By experiment, one obtains for K0.474Na0.474Li0.052Nb0.948Sb0.052O3 (ceramic, at 1 kHz, sintered ceramic) a static permittivity of 1380.